Ba8Ga16Ge30 (298 K) was studied experimentally, and its density equals 5.8 g/cm³.